SnIn4S8 (Eg = 2.0 eV) is a semiconductor. The conduction band of SnI2 lies about 2.4 eV above its valence band.